Measured properties

Researchers measured P (black phosphorus structure (orthorhombic), infrared absorption spectroscopy) and found that its optical gap is 0.33 eV.

Researchers measured ZnO (P63mc, film, wurtzite, direct-gap plot, excitonic edge, 50 nm layer between Zn0.6Mg0.4O, optical transmittance, 298 K) and found that its optical gap is 3.3 eV.

Researchers measured TiO2 (I41/amd, powder, anatase, indirect, Tauc plot of Kubelka-Munk function, diffuse reflectance) and found that its optical gap is 3.16 eV.

When MoO3 (E perpendicular to c, optical absorption, in the basal plane, 298 K) is measured, the optical gap is 2.96 eV.

When Zn0.98Cr0.01Co0.01O (film, direct, nominal doping 1% Cr, 1% Co, Tauc plot) is measured, the optical gap is 3.22 eV.

When SnO2 (direct-gap Tauc fit (n = 2), diffuse reflectance) is measured, the optical gap is 3.51 eV.

Researchers measured AgGaGe4Se10 (photon energy at absorption coefficient 300 cm-1, optical absorption edge, 100 K) and found that its optical gap is 2.4 eV.

Researchers measured Pb5S2I6 (C2/m, approximate value, reflection spectra) and found that its optical gap is 2.0 eV.

When ZnSe (film, direct, sputtered at 100 W, 271 nm thick, optical absorption Tauc plot) is measured, the optical gap is 2.6 eV.

Researchers measured C (amorphous, film, diamond-like amorphous carbon, DLC film deposited with YAG laser) and found that its optical gap is 0.98 eV.

When BiCuSe0.92Te0.08O (polycrystal, optical absorption, 298 K) is measured, the optical gap is 0.74 eV.

Researchers measured CdS (film, direct, sputtered 190 W, 30 min, 330 C, optical transmission and reflection, 300 K) and found that its optical gap is 2.47 eV.

When Sn0.94Mg0.06O2 (P42/mnm, film, rutile, sputtered, annealed at 500 °C in air, nominal oxygen content, Tauc plot) is measured, the optical gap is 4.15 eV.

Researchers measured Fe2O3 (film, indirect, MOCVD film on Pt, photocurrent spectroscopy) and found that its optical gap is 1.9 eV.

Researchers measured BaTiO3 (perovskite) and found that its optical gap is 3.4 eV.

Researchers measured Cu2O (indirect-gap Tauc analysis, UV-Vis DRS Tauc plot) and found that its optical gap is 2.17 eV.

Researchers measured CaV2O4 (Pnma, polycrystal, calcium ferrite type, optical conductivity) and found that its optical gap is 0.07 eV.

When Fe2O3 (R-3c, α, hexagonal nanosheet photocatalyst) is measured, the optical gap is 2.09 eV.

When Fe2O3 (film, α, film by chemical vapor deposition) is measured, the optical gap is 1.8 eV.

When Al2O3 (film, anodic film, optical absorption) is measured, the optical gap is 5.2 eV.

When Cd0.96Ag0.04O (film, direct allowed Tauc fit, nominal Ag content, Tauc plot) is measured, the optical gap is 2.41 eV.

When Ge0.07GaN (film, 5.5e+19 carriers per cm³, direct, n-type, polycrystalline, sputtered at 150 W, UV-Vis Tauc plot, 298 K) is measured, the optical gap is 2.96 eV.

Researchers measured As40S10Se50 (amorphous) and found that its optical gap is 1.85 eV.

When NiO (film, sputtered at 15.3% O2, annealed in oxygen at 400 C, optical transmission) is measured, the optical gap is 3.8 eV.

Researchers measured Si (amorphous, film, hydrogenated a-Si:H, about 4% H, LPCVD, photothermal deflection spectroscopy) and found that its optical gap is 1.73 eV.

Researchers measured Ti0.925Zr0.075O2 (P42/mnm, ceramic, rutile, diffuse reflectance Tauc plot) and found that its optical gap is 2.62 eV.

Researchers measured InN (P63mc, film, 3e+18 carriers per cm³, wurtzite, n-type, N-face, transition at Fermi wave vector, includes Burstein-Moss shift, spectroscopic ellipsometry, in the basal plane) and found that its optical gap is 0.73 eV.

Researchers measured SiC (F-43m, zincblende, 300 K) and found that its optical gap is 2.2 eV.

When As10Ge30S60 (amorphous, film, as-deposited, normal-incidence evaporation, Tauc plot) is measured, the optical gap is 2.15 eV.

Researchers measured SiO2 (quartz) and found that its optical gap is 9.0 eV.

Researchers measured AgInS2 (orthorhombic, excitonic gap, n=1 A exciton energy; sample quenched from above 1000 K, absorption, 2 K) and found that its optical gap is 2.02 eV.

Researchers measured SiC (R3m, 15R, exciton energy gap, free-exciton binding energy not added, low temperature) and found that its optical gap is 2.99 eV.